HgS (cinnabar, in the basal plane, 298 K) by measurement -> static permittivity 18